{"formula": "UO2 (298 K)", "source": "experimental", "formation enthalpy [kcal/mol]": -255}
{"formula": "Na2O (fluorite type, 298 K)", "source": "experimental", "formation enthalpy [kcal/mol]": -99.4}
{"formula": "Na2HPO4 (298 K)", "source": "experimental", "formation enthalpy [kcal/mol]": -417.4}
{"formula": "AlB2 (298 K)", "source": "experimental", "formation enthalpy [kcal/mol]": -16}
{"formula": "LiHg2", "source": "experimental", "formation enthalpy [kcal/mol]": -25}
{"formula": "AgCl (298 K)", "source": "experimental", "formation enthalpy [kcal/mol]": -30.4}
{"formula": "BaCO3 (298 K)", "source": "experimental", "formation enthalpy [kcal/mol]": -291}
{"formula": "CaSO4(H2O)0.5 (β, micro form, 298 K)", "source": "experimental", "formation enthalpy [kcal/mol]": -376.35}
{"formula": "MoC0.7 (uncertainty ±2.0 kcal/mol, 298.15 K)", "source": "experimental", "formation enthalpy [kcal/mol]": -3}
{"formula": "CaH2 (298 K)", "source": "experimental", "formation enthalpy [kcal/mol]": -41.65}
{"formula": "NiSi (298 K)", "source": "experimental", "formation enthalpy [kcal/mol]": -20.6}
{"formula": "CsF (from solid metal and gaseous halogen)", "source": "experimental", "formation enthalpy [kcal/mol]": -131.7}